Values from experiment

formula	static permittivity (experimental)
CaSO4 (Cmcm, anhydrite, electromagnetic well-logging value)	6.3
SiO2 (at 30 MHz, one of two values, 293 K)	4.3
GaAs (unclamped)	12
Pb(Zn0.307Nb0.613Ti0.08)O3 (point group 3m, along [111])	1000
Sr0.75Ba0.25Nb2O6 (unclamped, along c)	3400
Pb(Mg0.24Nb0.48Ti0.28)O3 (perovskite, eps22, constant stress, [011]-poled polydomain, perpendicular to poling, along axis 2, 298 K)	1080
Si (at 10 GHz, 298 K)	12
GaSb (F-43m, zincblende, 4 K)	16
BeO (ceramic, at 10 GHz, 99.5% purity, 298 K)	6.6
CaLa3.5Nd0.5Ti4O15 (ceramic, at 7.52 GHz)	43
NH4H2PO4 (along b, 298 K)	56
(Ca0.61Nd0.26)TiO3 (ceramic, at microwave frequency)	108